composition, source, Curie-Weiss temperature [K]
UBi2, measured, -53
Bi0.5Sr0.4Pb0.1Fe0.5Cr0.25Nb0.25O3 (double perovskite), measured, 462